Laboratory data

composition	Debye temperature (lab-measured) [K]
Ag (from elastic data at 290 K, elastic, 290 K)	212
Li2Pd3B (P4332, polycrystal, normal state in 7 T, calorimetric)	221
Co (from low-temperature T^3 heat capacity, calorimetric)	443
RbI (low-temperature T^3 limit, calorimetric)	103